Values from experiment

| compound | linear thermal expansion coefficient [10⁻⁶/K], measured |
|---|---|
| VC (face-centred cubic) | 6.5 |
| ThGeO4 (I41/a, α, scheelite, along c, 293 to 793 K) | 7.3 |
| YB4 (along a) | 7.6 |
| Ta (800 K) | 7.2 |